Laboratory data

## V (bcc)
Experimental results
heat of fusion: 21 kJ/mol

## Al2O3
Experimental results
heat of fusion: 109 kJ/mol

## Au
Experimental results
heat of fusion: 13 kJ/mol

## Mg (hcp)
Experimental results
heat of fusion: 8.8 kJ/mol

## Cs2O
Experimental results
heat of fusion: 20 kJ/mol

## CdF2
Experimental results
heat of fusion: 23 kJ/mol

## BeAl2O4
Experimental results
heat of fusion: 172 kJ/mol

## Zn (hcp)
Experimental results
heat of fusion: 6.7 kJ/mol

## ZnSe (given as heat of crystallization)
Experimental results
heat of fusion: 52 kJ/mol

## POCl3
Experimental results
heat of fusion: 13 kJ/mol

## Se (trigonal)
Experimental results
heat of fusion: 6.2 kJ/mol

## Na2S3
Experimental results
heat of fusion: 16 kJ/mol

## Fe0.947O (wustite, in equilibrium with iron)
Experimental results
heat of fusion: 31 kJ/mol

## AsCl3
Experimental results
heat of fusion: 10 kJ/mol

## U
Experimental results
heat of fusion: 8.5 kJ/mol

## Ca2P2O7 (monoclinic)
Experimental results
heat of fusion: 101 kJ/mol

## NaNO3
Experimental results
heat of fusion: 16 kJ/mol

## Cd
Experimental results
heat of fusion: 6.2 kJ/mol

## Ti (β)
Experimental results
heat of fusion: 16 kJ/mol

## CBr4 (β)
Experimental results
heat of fusion: 4 kJ/mol

## H2S
Experimental results
heat of fusion: 2.4 kJ/mol

## NaOH
Experimental results
heat of fusion: 6.4 kJ/mol

## NO (monoclinic)
Experimental results
heat of fusion: 2.3 kJ/mol

## BeO
Experimental results
heat of fusion: 86 kJ/mol